Task: give the experimental result for Cu (wrought metal).
Answer: density 9 g/cm³

Q: What density has been measured for Na0.25La0.75Mg0.25Ti0.75O3 (Pnma, perovskite, theoretical density from X-ray cell)?
A: 5.6 g/cm³.

Q: What density has been measured for MnI2 (P-3m1, CdI2 type)?
A: 5 g/cm³.

Task: give the experimental result for Ta2C (298 K).
Answer: density 15 g/cm³

Q: What density has been measured for Be2(OH)BO3 (hambergite)?
A: 2.3 g/cm³.

Q: What density has been measured for Pd (cubic)?
A: 12 g/cm³.

Q: What density has been measured for Ni3P?
A: 7.9 g/cm³.

Q: What density has been measured for Ca3Fe4(AsO4)4(OH)6(H2O)3 (mazapilite, specific gravity, natural mineral)?
A: 3.6 g/cm³.

Task: give the experimental result for Sb (printed as specific gravity).
Answer: density 6.6 g/cm³

Q: What density has been measured for Ru (hcp, 298 K)?
A: 12 g/cm³.

Q: What density has been measured for Th (Im-3m, β, bcc, high-temperature phase, actual measurement temperature unclear)?
A: 11 g/cm³.

Task: give the experimental result for Na4B10O17(H2O)7 (ezcurrite).
Answer: density 2 g/cm³